Measured properties

- Nb3Sn (polycrystal, A15, midpoint, about 1-2 at.% Cu, slightly Sn-poor): superconducting temperature (measured) 17.9 K
- BaPb0.75Bi0.25O3 (tetragonal, approximate maximum in the alloy series): superconducting temperature (measured) 13 K
- Ti0.98Rh0.02 (hexagonal): superconducting temperature (measured) 1.7 K
- YBa2Cu3O7 (film, zero resistance, c-axis film on YSZ-buffered (100) Si): superconducting temperature (measured) 90 K